Reported measurements

Cu (fcc, high-angle grain boundary) | experimental | grain-boundary energy 0.625 J/m²
Ni0.78Cr0.22 (fcc, coherent twin boundary, 1333 K) | experimental | grain-boundary energy 0.019 J/m²
Cu (noncoherent twin boundary, mean, 1223 K) | experimental | grain-boundary energy 0.498 J/m²
Cu (grain boundary) | experimental | grain-boundary energy 0.625 J/m²
Ni (general grain boundary) | experimental | grain-boundary energy 0.866 J/m²
Al (general grain boundary, generally at elevated temperature) | experimental | grain-boundary energy 0.325 J/m²
Fe (disordered grain boundary) | experimental | grain-boundary energy 0.78 J/m²
Al (grain boundary) | experimental | grain-boundary energy 0.32 J/m²